Experimental results

Mg2SiO4 (forsterite, 298 K) | lab-measured | density 3.21 g/cm³
CdI2 (P-3m1, CdI2 type, X-ray density) | lab-measured | density 5.679 g/cm³
NaAlSi3O8 (albite, triclinic, 298 K) | lab-measured | density 2.617 g/cm³
Hg (rhombohedral) | lab-measured | density 14.19 g/cm³
K2LiBO3 (C2, directly measured density) | lab-measured | density 2.42 g/cm³
ZrSiO4 (zircon, high (crystalline) zircon) | lab-measured | density 4.7 g/cm³
NiCo2O4 (Fd-3m, powder, spinel, theoretical (X-ray) density) | lab-measured | density 5.99 g/cm³
K2U2O4(VO4)2(H2O)3 (carnotite, specific gravity) | lab-measured | density 4.5 g/cm³
Cu2ZnSiSe4 (orthorhombic, calculated from lattice parameters) | lab-measured | density 5.25 g/cm³
ZnMn2O4 (I41/amd, hetaerolite, X-ray density) | lab-measured | density 5.252 g/cm³
Pb2Fe2Si2O9 (melanotekite) | lab-measured | density 6.3 g/cm³
Rb (273 K) | lab-measured | density 1.525 g/cm³
KAl(SeO4)2(H2O)12 (alum, 298 K) | lab-measured | density 1.986 g/cm³
ZrC0.897 (ceramic, theoretical density, fully dense) | lab-measured | density 6.52 g/cm³
As (yellow, 293.2 K) | lab-measured | density 2 g/cm³
TiB2 (ceramic, hot pressed, 98.5% TiB2, zero void fraction) | lab-measured | density 4.51 g/cm³